composition	formation enthalpy (measured) [kJ/mol]
VO2 (298.15 K)	-713.8
S (monoclinic, 298 K)	0.25